Values from experiment

In the laboratory, MgTiO3 (geikielite) shows a density of 3.85 g/cm³.
According to lab measurements, Ru (printed as specific gravity) has a density of 12.44 g/cm³.
According to lab measurements, Na12Mg7(SO4)13(H2O)15 (löweite) has a density of 2.34 g/cm³.
According to lab measurements, CuFeS2 (chalcopyrite) has a density of 4.12 g/cm³.
According to lab measurements, EuB6 (theoretical density) has a density of 4.99 g/cm³.
In the laboratory, Mg2Pb (solid at melting point, 823 K) shows a density of 5 g/cm³.
According to lab measurements, Ca5Si2O7(CO3)2 (P21/c, tilleyite, calculated from X-ray cell) has a density of 2.87 g/cm³.
In the laboratory, Ca2(SiO3)(OH)2 (Cmc21, hillebrandite, calculated from X-ray cell) shows a density of 2.7 g/cm³.
According to lab measurements, HgS (cinnabar (alpha)) has a density of 8.1 g/cm³.
In the laboratory, NbRhSn (F-43m, powder, AgAsMg type) shows a density of 9.06 g/cm³.
According to lab measurements, Na has a density of 1.013 g/cm³.
In the laboratory, Cs2Hg2USe5 (monoclinic, calculated from X-ray cell, 153 K) shows a density of 6.47 g/cm³.
In the laboratory, UO2 (uraninite) shows a density of 10.7 g/cm³.
According to lab measurements, Ga2O3 (β, monoclinic) has a density of 5.88 g/cm³.
In the laboratory, ZnSe shows a density of 5.266 g/cm³.
According to lab measurements, Ag (soft, 288 K) has a density of 10.55 g/cm³.
In the laboratory, ZrO2 (P21/c, baddeleyite, mineral) shows a density of 5.82 g/cm³.
According to lab measurements, La (α, 293 K) has a density of 6.174 g/cm³.
According to lab measurements, Ca(PO3)2 (298 K) has a density of 2.82 g/cm³.
According to lab measurements, CaCO3 (Pnma, aragonite, specific gravity of natural mineral) has a density of 2.95 g/cm³.
According to lab measurements, As2O3 (specific gravity) has a density of 3.884 g/cm³.
According to lab measurements, Bi (α) has a density of 9.81 g/cm³.
In the laboratory, TlBr (293 K) shows a density of 7.57 g/cm³.
In the laboratory, Fe6.78S8 (Imm2, pyrrhotite-4C, X-ray density, 100 K) shows a density of 4.611 g/cm³.